Laboratory data

Ru2Al3 (incongruent) by measurement -> melting point 1600 °C
Al2O3 (R-3c, α (corundum), congruent) by measurement -> melting point 2054 °C
ThGe1.5 (distorted AlB2 type) by measurement -> melting point 1700 °C
UO2 (approximate) by measurement -> melting point 2805 °C
TiN (cubic) by measurement -> melting point 2947 °C
BaCl2 (cubic) by measurement -> melting point 963 °C
MoS2 (under 1 atm S2 gas) by measurement -> melting point 1750 °C
F2O (solid, triple point) by measurement -> melting point -223.8 °C
Ag0.497Pd0.503 by measurement -> melting point 1350 °C
Li (bcc) by measurement -> melting point 179 °C
Rb2ZrCl6 by measurement -> melting point 812 °C
UO2Cl2 by measurement -> melting point 588 °C